Values from experiment

LiAlPO4F (amblygonite) was studied experimentally, and its unit cell equals a = 5.06 Å, b = 5.16 Å, c = 7.08 Å. As measured, IrSi (P63/mmc, high-temperature, InNi2 type) is found to have a unit cell of a = 3.96 Å, c = 5.13 Å. (Hg2)5(OH)4(NO3)6 (triclinic cell) was studied experimentally, and its unit cell equals a = 9.99 Å, b = 9.09 Å, c = 7.66 Å. BaSO4 (barite) was studied experimentally, and its unit cell equals a = 8.88 Å, b = 5.46 Å, c = 7.16 Å. UInPt (P-62m, Fe2P type) was studied experimentally, and its unit cell equals c = 4.05 Å. YAsO4 (I41/amd, H0_3 type) was studied experimentally, and its unit cell equals c = 6.28 Å. As measured, Ba8Zn7Si39 (Pm-3n, type-I clathrate, 298 K) is found to have a unit cell of a = 10.44 Å. As measured, PrNi5 (P6/mmm, CaCu5 type) is found to have a unit cell of a = 4.96 Å, c = 3.98 Å. As measured, Pt2Si (hP9) is found to have a unit cell of a = 6.43 Å. K7H7Cd15Sn12Se46 (cubic, approximate K/H ratio) was studied experimentally, and its unit cell equals a = 23.09 Å. CoN (F-43m, zincblende) was studied experimentally, and its unit cell equals a = 4.3 Å. As measured, NaK2MnF6 (I4/mmm, F4/mmm setting, Z = 4) is found to have a unit cell of a = 8.17 Å, c = 8.58 Å.